Laboratory data

formula, source, refractive index
"NaAl(SO4)2(H2O)6 (at 589 nm, tamarugite, Tierra Amarilla sample, middle principal value)", measured, 1.492
"CsPr(SO4)2(H2O)4 (P21/c, at 665 nm, greatest principal value)", measured, 1.552